formula & method & refractive index \\
\hline
ZnS (P63mc, at 589.3 nm, wurtzite, along c, 293 K) & experiment & 2.378 \\
Na4OHSi3Al3O12 (at 589 nm, sodalite) & experiment & 1.495 \\
Mg3(PO4)2(H2O)8 (at 589 nm, bobierrite, natural mineral, least principal value) & experiment & 1.512 \\
KTaO3 (cubic perovskite, paraelectric phase) & experiment & 2.24 \\